## Nb3Sn (Pm-3n, A15, superconducting state, 4.2 K)
Lab-measured results
thermal conductivity: 0.04 W/(m K)

## Sn20.5As22I8 (cationic clathrate, 210 K)
Lab-measured results
thermal conductivity: 0.4 W/(m K)

## Al2O3 (ceramic, 99.5% pure)
Lab-measured results
thermal conductivity: 36.78 W/(m K)

## Nb2SnC (211 MAX phase, 1300 K)
Lab-measured results
thermal conductivity: 30 W/(m K)